Values from experiment

Measurements on SiO2 (amorphous, fused silica, 99.99% pure, 296 K) yield a Poisson's ratio of 0.17.

By experiment, one obtains for Be a Poisson's ratio of 0.025.

By experiment, one obtains for TiC (film) a Poisson's ratio of 0.17.

By experiment, one obtains for Ti (approximate, includes dilute alloys, 298 K) a Poisson's ratio of 0.32.

Measurements on Co (Fm-3m, β (fcc), 298 K) yield a Poisson's ratio of 0.337.

Measurements on ThO2 (density 9700 kg/m3, 1173 K) yield a Poisson's ratio of 0.285.

Measurements on Nb (Im-3m, polycrystal, bcc, commercial purity, 298 K) yield a Poisson's ratio of 0.38.

Measurements on SiO2 (amorphous) yield a Poisson's ratio of 0.162.